| composition | unit cell, experimental |
|---|---|
| Zr (Im-3m, β (bcc), high-temperature phase) | a = 3.62 Å |
| CeAl4 (I4/mmm, D1_3) | a = 4.38 Å, c = 10.03 Å |
| Tm (P63/mmc, hcp) | a = 3.54 Å, c = 5.56 Å |
| TiN0.61 (δ', 37.9 at.% N, single phase, long aged, 298 K) | a = 4.2 Å, c = 8.59 Å |
| Ag2Sr3Ge2S8 (cubic) | a = 14.09 Å |
| TbCo4B (P6/mmm, CeCo4B type, 298 K) | c = 6.89 Å |
| NaB15 (non-standard setting Imam) | a = 5.85 Å, b = 8.41 Å, c = 10.3 Å |
| Zr3Si2 (P4/mbm, U3Si2 type) | a = 7.08 Å |
| LaYbO3 (GdFeO3 type, Pbn21) | a = 5.84 Å, b = 6.03 Å, c = 8.4 Å |
| Dy2O3 (Ia-3, D5_3 (bixbyite type)) | a = 10.65 Å |
| Fe2VO4 (Fd-3m, spinel) | a = 8.41 Å |
| Eu2GeS4 (monoclinic) | b = 8.22 Å |
| TaIr (P42/mnm, σ) | a = 9.94 Å, c = 5.17 Å |
| KSbS2 | a = 8.75 Å, b = 8.98 Å, c = 6.84 Å |
| CeNi2Ge2 (I4/mmm, ThCr2Si2 type) | a = 4.15 Å, c = 9.85 Å |
| AuCd (B19) | a = 4.77 Å, b = 3.16 Å, c = 4.86 Å |
| La0.5Ca0.35MnO3 (ceramic, orthorhombic perovskite, 298 K) | a = 5.45 Å, b = 7.72 Å, c = 5.43 Å |
| Zn2SiO4 (R-3, willemite) | a = 13.97 Å, c = 9.33 Å |
| Th8Al4H8 (I4/mcm, 298 K) | a = 7.71 Å, c = 6.23 Å |
| ZrAl3 (Pm-3m, L1_2, metastable cubic phase) | a = 4.07 Å |
| Gd2Co7B3 (P6/mmm, 298 K) | c = 12.94 Å |
| Au0.80Cu0.03In0.17 (P63/mmc, powder, hcp ζ, quenched from 475 °C, 303 K) | a = 2.9 Å, c = 4.78 Å |
| NiBi (P63/mmc, NiAs type (B8)) | a = 4.08 Å, c = 5.36 Å |
| RbAl(SO4)2(H2O)12 (Pa-3, alum) | a = 12.24 Å |